Ta2AlC has no band gap: it is a metal. For heptachromium tricarbide, the band gap is zero.